[experimental] Si3N4 (load 0.05 kgf): Vickers hardness = 23 GPa
[experimental] C (amorphous, film, diamond-like carbon, filtered arc, over 90% sp3): Vickers hardness = 39.2 GPa
[experimental] Al2O3 (ceramic, α, 99% dense, load 0.10 N, grain size about 1 um, 298 K): Vickers hardness = 29 GPa
[experimental] SiC (ceramic, 3.1 wt% Al2O3 additive, hot pressed 2200 C): Vickers hardness = 23.2 GPa
[experimental] ZrN (ceramic, micro-hardness): Vickers hardness = 15 GPa
[experimental] SiC (P63mc, (0001) face, 6H, 298 K): Vickers hardness = 25 GPa
[experimental] YCrB4 (Pbam, load 0.49 N, 298 K): Vickers hardness = 37.5 GPa
[experimental] CaF2 (ceramic): Vickers hardness = 1.58 GPa
[experimental] UB2: Vickers hardness = 21 GPa
[experimental] MoS2 (hexagonal, microhardness, prism plane): Vickers hardness = 8.82 GPa
[experimental] VC: Vickers hardness = 20.9 GPa
[experimental] Mg2Si (Fm-3m): Vickers hardness = 4.5 GPa